Values from experiment

Researchers measured CdS (P63mc, wurtzite) and found that its piezoelectric coefficient e31 is -0.24 C/m².
Researchers measured ZnO and found that its piezoelectric coefficient e31 is -0.573 C/m².
When CdS (P63mc, wurtzite) is measured, the piezoelectric coefficient e31 is -0.25 C/m².
When BaTiO3 (ceramic, poled, transversely isotropic) is measured, the piezoelectric coefficient e31 is -4.35 C/m².
When BaTiO3 (ceramic, poled ceramic, poling along axis 3) is measured, the piezoelectric coefficient e31 is -4.35 C/m².
When AlN (film, effective thin-film coefficient e31,f, along c) is measured, the piezoelectric coefficient e31 is -1.05 C/m².
Researchers measured PbZr0.5Ti0.5O3 (film, tetragonal perovskite, effective thin-film e31,f, corrected, polycrystalline (111)-preferred film on Si) and found that its piezoelectric coefficient e31 is -7.6 C/m².
Researchers measured ZnO (film, effective thin-film coefficient e31,f) and found that its piezoelectric coefficient e31 is -1 C/m².
Researchers measured PbMn0.02Nb0.04Zr0.423Ti0.517O3 (film, tetragonal perovskite, effective transverse coefficient, c-axis single-crystal film on MgO) and found that its piezoelectric coefficient e31 is -11.2 C/m².
When ZnO (hexagonal 6mm) is measured, the piezoelectric coefficient e31 is -0.573 C/m².
When KNbO3 is measured, the piezoelectric coefficient e31 is 2.46 C/m².
When CdS (P63mc, wurtzite, computed from measured d and elastic constants) is measured, the piezoelectric coefficient e31 is -0.25 C/m².